Measured properties

Zn (P63/mmc, hcp, bulk self-diffusion, for Zn) | measured | activation energy of diffusion 91.7 kJ/mol
Al0.833Zn0.167 (for Zn, 633 to 798 K) | measured | activation energy of diffusion 105 kJ/mol
Mg (for He, 673 to 848 K) | measured | activation energy of diffusion 150.7 kJ/mol
Sn (for Sn) | measured | activation energy of diffusion 105 kJ/mol